Laboratory data

formula	core-level binding energy (measured) [eV]
Na2MoO4 (4s, for Mo)	67
Ta2O5 (film, 1s, for O)	531
CoO (film, 2p1/2, as-grown film, for Co)	795.8
Ir (4f5/2, for Ir)	63
Fe2O3 (3p, Fe3+, for Fe)	55.2
FeP (Pnma, MnP type, 2p3/2, for P)	129.3
LaH2.89 (5p3/2, for La)	18.5
CsBr (3p3/2, for Br)	180.9
MoO2 (3p1/2, main Mo4+ component, for Mo)	413
Rb (M5, for Rb)	111
Y (3p3/2, for Y)	298.8
Cr2O3 (film, Cr 2p3/2, in inner corrosion film on steel, for Cr)	576.46
YBa2Cu3O7 (O 1s, lower-energy peak of two, oxygen-deficient sample, for O)	528.5
K (2p3/2, for K)	295
Pd(OH)4 (3d5/2, for Pd)	338.55
CuGaS2 (I-42d, 3d5/2, relative to valence band maximum, for Ga, 300 K)	18.8
MoS2 (molybdenite, 2p1/2, nanosheets, for S)	162.9
V2O3 (V 2p3/2, for V)	515.7
KNO3 (1s, C 1s = 285.0 eV reference, for N)	407.5
TiN (2p3/2, C 1s at 284.6 eV, for Ti)	455.57
SrMnO3 (P63/mmc, powder, hexagonal, 2p3/2, Mn4+ component, for Mn)	643.2
BaO (1s, approximate, C 1s = 284.6 eV reference, for O)	528.5
MoS2 (2H, S 2s, hydrothermally grown nanosheets, for S)	226.7
Co2O3 (2p3/2, for Co)	779.2
KSnF3 (Sn 3d5/2, referenced to Au 4f5/2 at 87.0 eV, for Sn)	486
Se (L1 (2s), for Se)	1654
K (3p, average of unresolved doublet, for K)	18
Li2Si2O5 (polycrystal, O 1s, bridging oxygen, glass ceramic crystallized at 1 atm, for O)	532.2
Si (2p1/2, for Si)	99.82
Bi (5d5/2, for Bi)	23.8
Ti (film, Ti 2p3/2, metallic component fitted in Ti/TiN composite coating, for Ti)	454.1
Sn (3p3/2, for Sn)	714.5